Reported measurements

Experiments find that EuAl2Si2 (for Eu) has an effective paramagnetic moment of 7.2 μB. Experiments find that Cr2O3(H2O)7 (for Cr, 100 to 350 K) has an effective paramagnetic moment of 3.8 μB. Experiment gives LiFePO4 (powder, olivine, Curie-Weiss fit above Néel temperature, optimized pure sample, for Fe) an effective paramagnetic moment of 4.98 μB. Experiment gives Ce (γ, for Ce, 100 to 300 K) an effective paramagnetic moment of 2.51 μB. Experiments find that Tm3Ni7B2 (P63/mmc, for Tm) has an effective paramagnetic moment of 7.43 μB. Experiments find that UO2 (for U) has an effective paramagnetic moment of 2.92 μB. Experiments find that CoAl2O4 (Fd-3m, spinel, quenched from 1073 K, for Co) has an effective paramagnetic moment of 4.76 μB. Experiment gives K3NiF6 (for Ni, 298 K) an effective paramagnetic moment of 2.5 μB. Experiments find that EuFe2P2 (for Eu) has an effective paramagnetic moment of 7.74 μB. Experiments find that DyH2 (polycrystal, for Dy) has an effective paramagnetic moment of 10.8 μB. Experiment gives CsCoCl3 (for Co, in the basal plane) an effective paramagnetic moment of 5.54 μB. Experiments find that PrIr2Zn20 (Fd-3m, CeCr2Al20 type, Curie-Weiss fit, for Pr) has an effective paramagnetic moment of 3.49 μB. Experiment gives Fe2SiO4 (Pnma, for Fe) an effective paramagnetic moment of 6.03 μB. Experiment gives EuRu2Ge2 (for Eu) an effective paramagnetic moment of 7.53 μB. Experiment gives NiS (for Ni) an effective paramagnetic moment of 2.66 μB. Experiments find that NaCrS2 (for Cr, 190 to 293 K) has an effective paramagnetic moment of 3.6 μB. Experiment gives OsF6 (for Os, 300 K) an effective paramagnetic moment of 1.49 μB. Experiment gives LaCo2P2 (for Co, along [100]) an effective paramagnetic moment of 1 μB. Experiments find that TmNi2P2 (for Tm) has an effective paramagnetic moment of 7.41 μB. Experiments find that K2ReCl6 (for Re, 80 K) has an effective paramagnetic moment of 2.57 μB. Experiment gives Ni (from Curie-Weiss fit above Curie point, for Ni) an effective paramagnetic moment of 1.61 μB. Experiment gives VO2 (P42/mnm, rutile, above 340 K transition, Curie-Weiss law not obeyed, for V, 466 K) an effective paramagnetic moment of 1.58 μB. Experiments find that Cr0.956Co0.044 (Curie-Weiss fit after subtracting Cr matrix susceptibility, for Co, 340 to 584 K) has an effective paramagnetic moment of 3 μB. Experiments find that ErSb (Fm-3m, rock salt, for Er) has an effective paramagnetic moment of 9.8 μB. Experiment gives NaMnF3 (Pnma, distorted perovskite, for Mn, 300 K) an effective paramagnetic moment of 5.2 μB. Experiments find that ReCl5 (Curie-Weiss fit, for Re, 90 to 290 K) has an effective paramagnetic moment of 2.32 μB. Experiment gives Gd2Co7B3 (P6/mmm, for Co) an effective paramagnetic moment of 2.32 μB. Experiments find that USb (Fm-3m, NaCl type, for U) has an effective paramagnetic moment of 3.85 μB. Experiments find that HoP (for Ho) has an effective paramagnetic moment of 10.2 μB. Experiments find that HoRh2Si2 (average over Ho1-xYxRh2Si2 series, nearly independent of x, for Ho) has an effective paramagnetic moment of 10.6 μB. Experiment gives EuI2 (n_eff from susceptibility at 300 K, for Eu, 300 K) an effective paramagnetic moment of 7.85 μB. Experiment gives TbAl1.92Ni0.08 (for Tb) an effective paramagnetic moment of 10.7 μB.